As measured, Na6Si3S8O (monoclinic, from X-ray cell) is found to have a density of 2.079 g/cm³.